formula	pressure derivative of the bulk modulus (experimental)
InP	4.5
CaO (Fm-3m, powder, lime, isothermal)	4.2
H2 (solid, isothermal, normal hydrogen, 4.2 K)	7
KF (Fm-3m, rock salt, isothermal modulus, 298 K)	5.04
SiC (F-43m, zincblende (B3, 3C))	3.57
CoO (Fm-3m, halite, 298 K)	3.9
KCl (Fm-3m, rock salt, adiabatic modulus, 295 K)	5.34
CsBr (Pm-3m, CsCl structure, isothermal modulus, 300 K)	4.96
H2 (solid, isothermal, 4 K)	7.3
Mg1.81Fe0.19SiO4 (Pnma, olivine, natural San Carlos olivine Fo90.5, up to 3 GPa)	4.6
CsCl (Pm-3m, CsCl type, isothermal modulus, 286 K)	5.69
GaN (P63mc, powder, wurtzite, Murnaghan fit with B0 = 237 GPa, uncertainty 2)	4.3
CsI (Pm-3m, CsCl structure, adiabatic, dB_S/dP, 298 K)	5.65
Na2CsC60 (P21/c, powder, monoclinic polymer, Murnaghan fit up to 8.25 GPa, 298 K)	11
Fe (P63/mmc, hcp, extrapolated to zero pressure from high-pressure equation of state; phase unstable at ambient)	5.3
Pr	1.6
MgSiO3 (Pnma, perovskite (GdFeO3 type))	3.9
FeF2 (P42/mnm, rutile)	4.65
(Mg0.91Fe0.09)2SiO4 (Fd-3m, ringwoodite, isothermal, K0 fixed at 187 GPa, Anderson gold pressure scale, 300 K)	4.3
NaAlSi2O6 (jadeite)	4.4
Pd	5.42
MnS2 (powder, hauerite, isothermal)	5.4
Cd (adiabatic modulus, isothermal pressure derivative, 298 K)	6.65
WO3	9.4
Fe2.33Si0.67O4 (Imma, spinelloid III, 298 K)	5.2
Fe2Si2O6 (Pbca, orthoferrosilite)	8.7
C60 (sc, orientational glass, 90% hexagon-oriented molecules, 70 K)	10
ThTe	3.8
AlH3	3.1
CsCl (286 K)	5.64
Mg2SiO4 (wadsleyite, adiabatic, hydrous with 0.84 wt% H2O, 298 K)	4.1
Kr (solid, isothermal, 115 K)	7.94